Laboratory data

When Sn (293 K) is measured, the thermal conductivity is 64 W/(m K).
Researchers measured MgO (300 K) and found that its thermal conductivity is 41 W/(m K).
Researchers measured Al2O3 (R-3c, sapphire, 298 K) and found that its thermal conductivity is 41 W/(m K).
When Ta (fiber, 508 um diameter) is measured, the thermal conductivity is 55 W/(m K).
Researchers measured C (graphite, pyrolytic, along c, 1200 K) and found that its thermal conductivity is 1.3 W/(m K).
When SiO2 (amorphous, 200 K) is measured, the thermal conductivity is 1.1 W/(m K).
When Bi0.52Sb1.48Te3 (lattice part, p-type, I doped, 298 K) is measured, the thermal conductivity is 0.95 W/(m K).
Researchers measured C (amorphous, film, ta-C, tetrahedral amorphous carbon, 20-100 nm thick, 298 K) and found that its thermal conductivity is 4 W/(m K).
Researchers measured Cu2SiS3 (high-temperature modification, sample with excess S) and found that its thermal conductivity is 2.3 W/(m K).
Researchers measured Al2O3 (ceramic, typical value) and found that its thermal conductivity is 37 W/(m K).
When Si (film, single-crystal SOI layer, 3 um thick, B-doped 1.0e17 cm-3, 300 K) is measured, the thermal conductivity is 128 W/(m K).
When BN (polycrystal, hexagonal, pyrolytic (CVD), textured, in the basal plane, 573 K) is measured, the thermal conductivity is 54 W/(m K).
When ZrN is measured, the thermal conductivity is 14 W/(m K).
When Bi2Te3 (polycrystal, total, bulk with micro-sized grains, approximate, 298 K) is measured, the thermal conductivity is 1.5 W/(m K).
When ZnO (hexagonal, mean over crystal axes, 300 K) is measured, the thermal conductivity is 54 W/(m K).
Researchers measured TiO2 (in the basal plane, 317 K) and found that its thermal conductivity is 8.8 W/(m K).